Measured properties

By experiment, one obtains for MgCO3 (298 K) a static permittivity of 8.1.
Measurements on PbCO3 (cerussite, at 75 cm wavelength (400 MHz), along a) yield a static permittivity of 25.4.